Task: give the experimental result for Ba(Nd0.67W0.33)O3 (perovskite, from unit-cell volume).
Answer: density 7.4 g/cm³

Task: give the experimental result for BaZrSi3O9(H2O)3 (komkovite).
Answer: density 3.3 g/cm³

Q: What density has been measured for Hg (solid, solid, below melting point)?
A: 14 g/cm³.

Task: give the experimental result for TlSr2I5 (Eu-doped).
Answer: density 5.3 g/cm³

Q: What density has been measured for AlNH4(SO4)2(H2O)12 (298 K)?
A: 1.6 g/cm³.

Task: give the experimental result for Fe5(PO4)4(OH)2(H2O)2 (P2/c, giniite, calculated from X-ray cell).
Answer: density 3.4 g/cm³

Q: What density has been measured for Mn(NO3)2(H2O)4?
A: 2.2 g/cm³.

Task: give the experimental result for Ag (99.9% Ag).
Answer: density 11 g/cm³

Task: give the experimental result for KTiOAsO4.
Answer: density 3.5 g/cm³

Task: give the experimental result for SnCl2 (298 K).
Answer: density 3.9 g/cm³

Q: What density has been measured for TiCr1.8H3.6?
A: 5.2 g/cm³.

Q: What density has been measured for Ba3NaSi2B7O16(OH)4 (C2/c, garrelsite, measured specific gravity)?
A: 3.7 g/cm³.

Task: give the experimental result for FeAl2SiO5(OH)2 (P-1, chloritoid).
Answer: density 3.6 g/cm³

Q: What density has been measured for Sn (printed as specific gravity)?
A: 7.2 g/cm³.

Q: What density has been measured for PbWO4 (I41/a, stolzite, tetragonal, 298 K)?
A: 8.2 g/cm³.

Q: What density has been measured for (CaO)3(Al2O3)(CaSO4)(H2O)12?
A: 1.9 g/cm³.